{"formula": "Ni (standard conditions)", "source": "lab-measured", "thermal conductivity [W/(m K)]": 88}
{"formula": "ThS (298 K)", "source": "lab-measured", "thermal conductivity [W/(m K)]": 46}
{"formula": "Cd (373 K)", "source": "lab-measured", "thermal conductivity [W/(m K)]": 90}
{"formula": "Al2O3 (298 K)", "source": "lab-measured", "thermal conductivity [W/(m K)]": 38}
{"formula": "CaF2 (along [100], 300 K)", "source": "lab-measured", "thermal conductivity [W/(m K)]": 12}
{"formula": "GaP (p-type, 250 K)", "source": "lab-measured", "thermal conductivity [W/(m K)]": 140}
{"formula": "Ag", "source": "lab-measured", "thermal conductivity [W/(m K)]": 390}
{"formula": "(NbSe4)3I (total, sample 0.35 mm thick, absolute accuracy about 20%, 298 K)", "source": "lab-measured", "thermal conductivity [W/(m K)]": 14}
{"formula": "Cu (film, electrodeposited)", "source": "lab-measured", "thermal conductivity [W/(m K)]": 286}
{"formula": "Pt (fcc, 273 to 373 K)", "source": "lab-measured", "thermal conductivity [W/(m K)]": 73}
{"formula": "SiC (substrate material, 473 K)", "source": "lab-measured", "thermal conductivity [W/(m K)]": 217}
{"formula": "Sc (hcp, 293 K)", "source": "lab-measured", "thermal conductivity [W/(m K)]": 17}